Bandgap
- Co4Sc5Si10: 0 eV
- UCo2Zn20: 0 eV
- Co2O3: 1.8 eV
- Li2Co(WO4)2: 2.96 eV
- CoSb3: 0.23 eV
- CoU6: 0 eV